Experimental results

MnF2 (below Néel temperature, spins along c, along c) | measured | magnetic order antiferromagnetic
SmNiO3 (orthorhombic perovskite) | measured | magnetic order antiferromagnetic
Ni3Mn (ordered fcc, atomically ordered by slow cooling or annealing at 400-450 C) | measured | magnetic order ferromagnetic
Ba2CoGe2O7 (P-421m, two-sublattice, easy-plane, canted in magnetic field) | measured | magnetic order antiferromagnetic
Ba3CoSb2O9 (P63/mmc) | measured | magnetic order antiferromagnetic
CsNi(Cr(CN)6)(H2O)2 | measured | magnetic order ferromagnetic
Na2NiCrF7 (weberite type) | measured | magnetic order ferrimagnetic
MnRh | measured | magnetic order antiferromagnetic